Task: give the experimental result for Be3Al2Si6O18 (beryl, natural aquamarine, along a, 422 K).
Answer: thermal conductivity 4.36 W/(m K)

Task: give the experimental result for Cu (293 K).
Answer: thermal conductivity 386 W/(m K)

Q: What thermal conductivity has been measured for U0.10Th0.90O2 (500 K)?
A: 6.1 W/(m K).

Q: What thermal conductivity has been measured for Zr0.5Hf0.5CoSb0.8Sn0.2 (F-43m, half-Heusler, MgAgAs type, p-type, 1000 K)?
A: 3.6 W/(m K).

Task: give the experimental result for NaCl (natural crystal, 273 K).
Answer: thermal conductivity 5.49 W/(m K)

Task: give the experimental result for Ca5(PO4)3F (P63/m).
Answer: thermal conductivity 1.67 W/(m K)

Q: What thermal conductivity has been measured for Ti (commercial purity, 673 K)?
A: 17.17 W/(m K).

Q: What thermal conductivity has been measured for Cu (99.95% pure, 298 K)?
A: 400 W/(m K).

Q: What thermal conductivity has been measured for Bi0.5Sb1.5Te3 (lattice part, p-type ingot, 473 K)?
A: 0.7 W/(m K).

Task: give the experimental result for BeO (323 K).
Answer: thermal conductivity 234.2 W/(m K)

Task: give the experimental result for BeO (300 K).
Answer: thermal conductivity 210 W/(m K)

Q: What thermal conductivity has been measured for Pd (298 K)?
A: 70.7 W/(m K).

Task: give the experimental result for FeSi2 (Mn-doped, p-type, 800 K).
Answer: thermal conductivity 4 W/(m K)

Task: give the experimental result for Bi0.88Sb0.12 (lattice part, electronic part separated using magnetic field, along c, 80 K).
Answer: thermal conductivity 1.5 W/(m K)

Q: What thermal conductivity has been measured for KCl (NaCl type)?
A: 6.69 W/(m K).

Q: What thermal conductivity has been measured for Nb (normal state, RRR = 33, 10 K)?
A: 55 W/(m K).